Laboratory data

[experimental] Bi5Cu3S9: monoclinic angle β = 100 °